LuPO4 (I41/amd, zircon structure, 3He, synthetic, for He) by measurement -> diffusion prefactor D0 36 cm²/s
Ag (for Au) by measurement -> diffusion prefactor D0 0.26 cm²/s